composition	Poisson's ratio (experimental)
Si (wafer substrate, approximate)	0.23
TeO2	0.33
CaF2 (polycrystal, hot forged)	0.28
Al2O3 (ceramic, rough typical value)	0.22
HfB2 (298 K)	0.12
BaTiO3 (ceramic, poled, 5.55 g/cm3)	0.3
H2O (hexagonal ice, Hill average from single-crystal elastic constants, 200 K)	0.328
Cu (annealed, 73 K)	0.336